When LiBr (Fm-3m, NaCl type) is measured, the linear thermal expansion coefficient is 50 10⁻⁶/K.